{"formula": "Ar (solid, at triple point)", "source": "experimental", "heat of fusion [kJ/mol]": 1.176}